Experimental results

When Ag8GeS6 (photocurrent quantum yield spectra) is measured, the band gap is 1.39 eV.
When P (amorphous, red phosphorus, hydrothermally treated microparticles) is measured, the band gap is 1.42 eV.
When Te (direct) is measured, the band gap is 0.34 eV.
When CdTe (film, polycrystalline film, evaporated on glass at 90 C, 200 K) is measured, the band gap is 1.5 eV.
When CsBr (mean value) is measured, the band gap is 7.5 eV.
When AgAlGeSe4 is measured, the band gap is 2.02 eV.
Researchers measured SiC (R3m, 24R) and found that its band gap is 2.73 eV.
Researchers measured GaP (from donor binding energy plus optical threshold, 4.2 K) and found that its band gap is 2.35 eV.
Researchers measured ZnSnAs2 (chalcopyrite) and found that its band gap is 0.74 eV.
Researchers measured GaAs (optical, 300 K) and found that its band gap is 1.43 eV.
Researchers measured As2Se3 (amorphous) and found that its band gap is 1.53 eV.
When CdTe0.6Se0.4 (composition approximate) is measured, the band gap is 1.4 eV.